According to lab measurements, AlN (ceramic, sintered with CaC2 additive) has a thermal conductivity of 150 W/(m K). In the laboratory, Ba7.72Ga13.96Si32.32 (Pm-3n, polycrystal, 1.4e+21 carriers per cm³, type-I clathrate, total, n-type, sintered, 298 K) shows a thermal conductivity of 2.11 W/(m K). In the laboratory, Hf3AlN (ceramic) shows a thermal conductivity of 11.7 W/(m K). In the laboratory, W (Im-3m, bcc) shows a thermal conductivity of 172 W/(m K). According to lab measurements, Ta (77 K) has a thermal conductivity of 60 W/(m K). In the laboratory, Al2O3 (ceramic, typical technical grade) shows a thermal conductivity of 32 W/(m K). In the laboratory, Al (film, electroplated) shows a thermal conductivity of 234 W/(m K). In the laboratory, Be (673 K) shows a thermal conductivity of 110 W/(m K). According to lab measurements, Al6Si2O13 (ceramic, mullite) has a thermal conductivity of 4.5 W/(m K). According to lab measurements, UN (Fm-3m, NaCl type, 298 K) has a thermal conductivity of 13.6 W/(m K). In the laboratory, KAlSi3O8 (orthoclase, 298 K) shows a thermal conductivity of 3.2 W/(m K). In the laboratory, SiC (ceramic, density 3.10 g/cm3) shows a thermal conductivity of 125 W/(m K). In the laboratory, Cu0.65Zn0.35 shows a thermal conductivity of 130 W/(m K). According to lab measurements, BN (F-43m, polycrystal, cubic (zincblende), polycrystalline compact, highest reported, 300 K) has a thermal conductivity of 700 W/(m K). In the laboratory, C (monolayer, graphene, graphene encased in SiO2, in the basal plane) shows a thermal conductivity of 160 W/(m K). According to lab measurements, NaCl (298 K) has a thermal conductivity of 7 W/(m K). In the laboratory, BeO (ceramic, 2% porosity, 200 K) shows a thermal conductivity of 424 W/(m K). According to lab measurements, Zr (473 K) has a thermal conductivity of 19.6 W/(m K). According to lab measurements, AlN (substrate material) has a thermal conductivity of 185 W/(m K). In the laboratory, SiC (ceramic, sintered body) shows a thermal conductivity of 91 W/(m K). According to lab measurements, Ti2AlN (lattice part, RRR 8.5, 298 K) has a thermal conductivity of 31 W/(m K). In the laboratory, Al shows a thermal conductivity of 238.26 W/(m K). In the laboratory, Pb0.98In0.02Te (film, lattice part, n-type, polycrystalline film, 300 K) shows a thermal conductivity of 1.4 W/(m K). According to lab measurements, Ta (bcc, 293 K) has a thermal conductivity of 57.7 W/(m K). According to lab measurements, InSb (300 K) has a thermal conductivity of 16 W/(m K). According to lab measurements, Nb (800 K) has a thermal conductivity of 61.3 W/(m K). In the laboratory, Mg (P63/mmc, hcp, 873 K) shows a thermal conductivity of 131.25 W/(m K). According to lab measurements, Cu (fcc, 300 K) has a thermal conductivity of 400 W/(m K). According to lab measurements, CrSi2 (lattice part, 300 K) has a thermal conductivity of 6.8 W/(m K). In the laboratory, Nb2SnC (1300 K) shows a thermal conductivity of 30 W/(m K). According to lab measurements, Bi2Te3 (p-type) has a thermal conductivity of 1.98 W/(m K). According to lab measurements, Pt (approximate design value) has a thermal conductivity of 73 W/(m K).